Values from experiment

By experiment, one obtains for LiNbO3 (at 633 nm, r222 (r22), unclamped, absolute value, congruent doped with 0.12 mol% In, 298 K) a Pockels coefficient of 6.4 pm/V.